Reported measurements

Cu2ZnGeSe4 (tetragonal) | measured | unit cell a = 5.61 Å
C (hexagonal C-VI) | measured | unit cell a = 5.33 Å, c = 12.24 Å